Values from experiment

composition & method & isomer shift [mm/s] \\
\hline
FeAs2 (loellingite, relative to stainless steel, for Fe, 80 K) & experiment & 0.41 \\
Fe12Sb12O32S2 (versiliaite, Fe2+, relative to metallic iron at 298 K, for Fe, 298 K) & experiment & 0.85 \\
YSr2Cu2.9Fe0.1O7 (relative to alpha-Fe; doublet I, square-planar Cu(1) site; oxygen content nominal, for Fe, 298 K) & experiment & 0.12 \\
KFe3(SO4)2(OH)6 (powder, jarosite, relative to alpha-Fe; K-rich natural mineral, Aso mine, for Fe, 193 K) & experiment & 0.43 \\
Al65Cu20Fe15 (Pm-3m, film, CsCl structure, relative to alpha-Fe at room temperature, effective value, for Fe, 298 K) & experiment & 0.23 \\
Fe2(SO4)3 (powder, rhombohedral, against metallic iron, for Fe, 298 K) & experiment & 0.48 \\
Mn3(Fe(CN)6)2 (relative to iron metal, for Fe, 80 K) & experiment & -0.097 \\
FeZnF5(H2O)2 (relative to metallic Fe, for Fe, 293 K) & experiment & 0.46 \\